Reported measurements

- BaTiO3 (polycrystal, approximate, randomly oriented crystals, 298 K): static permittivity (lab-measured) 1200
- KH2PO4 (at 10 kHz, along a, 298 K): static permittivity (lab-measured) 43.2
- Zr0.8Sn0.2TiO4 (Pbcn, ceramic, α-PbO2 type, at 7 GHz): static permittivity (lab-measured) 38
- Zr0.875Sn0.25Ti0.875O4 (ceramic, at microwave frequency, about 10 GHz): static permittivity (lab-measured) 38
- Pb5Ge3O11 (grown by glass remelting, along c, 298 K): static permittivity (lab-measured) 44
- ZnS: static permittivity (lab-measured) 9.6
- KI (Fm-3m, rock salt): static permittivity (lab-measured) 5.09
- LiTaO3 (constant stress (free), along polarisation direction, along c): static permittivity (lab-measured) 47